Reported measurements

By experiment, one obtains for CdGeAs2 (I-42d, chalcopyrite) a band gap of 0.54 eV.
Measurements on Ag2CdGeS4 (orthorhombic) yield a band gap of 2.32 eV.
By experiment, one obtains for YFeO3 (n-type electrode) a band gap of 2.6 eV.
By experiment, one obtains for ZrS3 (ZrSe3 type, indirect, thermomodulation spectroscopy) a band gap of 2.1 eV.
By experiment, one obtains for Cu2S (film, formed by solid-state reaction of CuCl with CdS) a band gap of 1.2 eV.
Measurements on GaSb (F-43m, zincblende, approximate) yield a band gap of 0.8 eV.
Measurements on SrGeOS2 (orthorhombic) yield a band gap of 4.36 eV.
By experiment, one obtains for CdSe (direct; zincblende and wurtzite not distinguished, 300 K) a band gap of 1.67 eV.
By experiment, one obtains for InN (P63mc, film, wurtzite, strain-free value, A transition, polarized transmission and photoluminescence, 10 K) a band gap of 0.7 eV.
By experiment, one obtains for CdTe a band gap of 1.6 eV.
By experiment, one obtains for SiC (P63mc, 4H, indirect) a band gap of 3.27 eV.
Measurements on Cu2ZnSnSe4 (direct) yield a band gap of 0.94 eV.
Measurements on ZnGa2Se4 (approximate, 298 K) yield a band gap of 2.2 eV.
Measurements on ZnO (P63mc, wurtzite, direct, below 10 K) yield a band gap of 3.44 eV.
By experiment, one obtains for GaAs (direct, 300 K) a band gap of 1.43 eV.
By experiment, one obtains for As2S3 (orpiment) a band gap of 2.5 eV.